Measured properties

As measured, KCl (sylvite, 298 K) is found to have a formation enthalpy of -104 kcal/mol.

Al2O3 (R-3c, corundum) was studied experimentally, and its formation enthalpy equals -399 kcal/mol.

As measured, RbI (Fm-3m, NaCl type, 298 K) is found to have a formation enthalpy of -78 kcal/mol.

As measured, SrSiO3 (298 K) is found to have a formation enthalpy of -371 kcal/mol.